Values from experiment

| compound | not stated hardness [GPa], experimental |
|---|---|
| TiB2 (ceramic, hot hardness, 296 K) | 25 |